KB5O8(H2O)4 (orthorhombic) | measured | piezoelectric coefficient d32 -2.3 pC/N